The accepted value for the band gap of bismuth tetratitanate is 3.24 eV.

Bismuth sulphide is known to have a band gap of approximately 1.3 eV.